{"formula": "Co (chemical diffusion, 0-17 at% V, for V, 1373 to 1573 K)", "source": "measured", "activation energy of diffusion [kJ/mol]": 222.1}
{"formula": "Fe0.983V0.017 (for Cr)", "source": "measured", "activation energy of diffusion [kJ/mol]": 238.6}
{"formula": "CaSiO3 (for Ca)", "source": "measured", "activation energy of diffusion [kJ/mol]": 468}
{"formula": "Y (α, for Ni, 1290 to 1620 K)", "source": "measured", "activation energy of diffusion [kJ/mol]": 96.5}
{"formula": "Cu6Sn5 (η, tracer, bulk, for Cu)", "source": "measured", "activation energy of diffusion [kJ/mol]": 80.5}
{"formula": "Pu0.2Zr0.8 (εβ, intrinsic diffusion in concentration gradient, for Pu, 1023 to 1173 K)", "source": "measured", "activation energy of diffusion [kJ/mol]": 184.2}
{"formula": "Fe (Fm-3m, γ, approximate value, for C)", "source": "measured", "activation energy of diffusion [kJ/mol]": 140}
{"formula": "Ag0.859Al0.141 (polycrystal, for Ag, 973 to 1123 K)", "source": "measured", "activation energy of diffusion [kJ/mol]": 172.5}
{"formula": "Zn (P63/mmc, hcp, for Zn, in the basal plane)", "source": "measured", "activation energy of diffusion [kJ/mol]": 96.4}
{"formula": "Fe (Im-3m, α (bcc), for Fe)", "source": "measured", "activation energy of diffusion [kJ/mol]": 241}
{"formula": "Cu (for Ni, 973 to 1348 K)", "source": "measured", "activation energy of diffusion [kJ/mol]": 237}
{"formula": "Zr (β, chemical diffusion, 0.39 at% Sn, for Sn, 1373 to 1573 K)", "source": "measured", "activation energy of diffusion [kJ/mol]": 150.8}
{"formula": "Ag (for Au, 903 to 1283 K)", "source": "measured", "activation energy of diffusion [kJ/mol]": 202.1}
{"formula": "Nb0.903Mo0.097 (for Nb, 1873 to 2373 K)", "source": "measured", "activation energy of diffusion [kJ/mol]": 527.5}
{"formula": "Se (for Ge, 490 K)", "source": "measured", "activation energy of diffusion [kJ/mol]": 38.6}
{"formula": "SiC (4He, for He)", "source": "measured", "activation energy of diffusion [kJ/mol]": 88}
{"formula": "H2O (P63/mmc, ice Ih, for H)", "source": "measured", "activation energy of diffusion [kJ/mol]": 60}
{"formula": "NiO (Fm-3m, sodium chloride, representative literature value, for Ni)", "source": "measured", "activation energy of diffusion [kJ/mol]": 255}
{"formula": "Cu0.52Zn0.48 (β, disordered, chemical interdiffusion coefficient, for Zn, 753 to 983 K)", "source": "measured", "activation energy of diffusion [kJ/mol]": 78.7}
{"formula": "Sn (for Hg, in the basal plane, 447 to 499 K)", "source": "measured", "activation energy of diffusion [kJ/mol]": 112.2}
{"formula": "Fe0.851Ni0.149 (polycrystal, for Ni, 1258 to 1578 K)", "source": "measured", "activation energy of diffusion [kJ/mol]": 289.4}
{"formula": "Cd (for Cd, in the basal plane, 380 to 490 K)", "source": "measured", "activation energy of diffusion [kJ/mol]": 80}
{"formula": "W (self-diffusion, for W)", "source": "measured", "activation energy of diffusion [kJ/mol]": 585}
{"formula": "Cu (polycrystal, for W, 1163 to 1306 K)", "source": "measured", "activation energy of diffusion [kJ/mol]": 225.7}